| formula | unit cell, measured |
|---|---|
| Ca(H2PO4)2 (298 K) | a = 7.558 Å, b = 8.253 Å, c = 5.55 Å |